Values from experiment

By experiment, one obtains for Ge0.29Nb0.71 (Pm-3n, A15) a superconducting temperature of 6 K.
By experiment, one obtains for Y0.75Ca0.25Ba2Cu2.85Ni0.15O7 (ceramic, nominal composition, oxygen content 7-delta) a superconducting temperature of 75.1 K.
Measurements on Be (extremely pure) yield a superconducting temperature of 0.026 K.
Measurements on Tl2Ba2CuO6 (Tl-2201, overdoped) yield a superconducting temperature of 25 K.
By experiment, one obtains for Nb0.4Mo0.6 (Im-3m, bcc) a superconducting temperature of 0.05 K.
Measurements on Ta (crystalline element) yield a superconducting temperature of 4.47 K.
By experiment, one obtains for Nb0.236Ti0.661Zr0.103 (Im-3m, β (bcc)) a superconducting temperature of 7.7 K.
By experiment, one obtains for YFe4P12 (Im-3, filled skutterudite, onset, approximate, high-pressure synthesised) a superconducting temperature of 7 K.
Measurements on Bi2Sr2Ca2Cu3O10 (Bi-2223) yield a superconducting temperature of 107 K.
Measurements on Nb2S2C (Tm2S2C type) yield a superconducting temperature of 7.6 K.
Measurements on Bi2Sr2CuO6 (approximate maximum value) yield a superconducting temperature of 10 K.
Measurements on Zr0.7Nb0.3 (approximate, annealed 1 h at 500 C) yield a superconducting temperature of 8 K.
Measurements on La1.725Sr0.275CuO4 (tetragonal) yield a superconducting temperature of 22 K.
Measurements on Ti (hcp) yield a superconducting temperature of 0.4 K.
By experiment, one obtains for MgB2 (film, 50 nm thick film) a superconducting temperature of 34.5 K.
Measurements on Zr0.75Sc0.25P1.25Se0.75 (polycrystal) yield a superconducting temperature of 7.6 K.